Researchers measured Zn2Mo3O8 (film, polycrystalline film, from UPS valence band edge and optical gap) and found that its electron affinity is 4.4 eV.
When CdS (hexagonal, n-type) is measured, the electron affinity is 4.5 eV.
Researchers measured CuInSe2 (chalcopyrite, p-type) and found that its electron affinity is 4.6 eV.
When GaN (n-type, printed as work function (electron affinity)) is measured, the electron affinity is 4.1 eV.
When Pr2O3 is measured, the electron affinity is 2.5 eV.
When Bi2Te3 is measured, the electron affinity is 5.2 eV.
Researchers measured CuSbS2 (film, ionisation energy minus optical gap) and found that its electron affinity is 3.43 eV.
When CdTe is measured, the electron affinity is 4.2 eV.